{"formula": "Cr (from data near half the Debye temperature, calorimetric)", "source": "lab-measured", "Debye temperature [K]": 430}